Measured properties

Fe (Im-3m, α (bcc), printed as conductivity, 293 K) by measurement -> resistivity 9.7 μΩ cm
La (298 K) by measurement -> resistivity 62 μΩ cm